BaGa₂GeS₆ is known to have a bandgap of approximately 3.26 eV. Another example is CsBa₂GeS₄Cl, with a bandgap of 3.33 eV.